Values from experiment

Mo (bcc, 294 K) | measured | linear thermal expansion coefficient 5.49 10⁻⁶/K
Os (along c, 823 K) | measured | linear thermal expansion coefficient 8.3 10⁻⁶/K